As measured, Mo (Im-3m, bcc, 1000 K) is found to have a resistivity of 23.9 μΩ cm.
As measured, W (298.15 K) is found to have a resistivity of 5.388 μΩ cm.
As measured, W (ideally pure, 80 K) is found to have a resistivity of 0.6 μΩ cm.
As measured, Au (given as conductivity, 298 K) is found to have a resistivity of 2.22 μΩ cm.
As measured, Cu (near 273 K (temperature printed as 237 K)) is found to have a resistivity of 1.55 μΩ cm.
As measured, Fe (commercially pure iron, 298 K) is found to have a resistivity of 10 μΩ cm.
As measured, Fe0.717Al0.283 (298 K) is found to have a resistivity of 145 μΩ cm.
Au (293 K) was studied experimentally, and its resistivity equals 2.36 μΩ cm.
As measured, Ru (293 K) is found to have a resistivity of 7.64 μΩ cm.
Al (A5L conductor grade, 273.15 K) was studied experimentally, and its resistivity equals 2.6 μΩ cm.
As measured, Zn (P63/mmc, hcp, 293 K) is found to have a resistivity of 5.8 μΩ cm.
As measured, Cs (solid phase at melting point, 300 K) is found to have a resistivity of 19 μΩ cm.
As measured, Zr (α (hcp), 293 K) is found to have a resistivity of 40.5 μΩ cm.
Li (293 K) was studied experimentally, and its resistivity equals 9.26 μΩ cm.
As measured, UIr3 (Pm-3m, polycrystal, AuCu3 type, residual resistivity subtracted, 300 K) is found to have a resistivity of 34 μΩ cm.
As measured, W (bcc) is found to have a resistivity of 4.91 μΩ cm.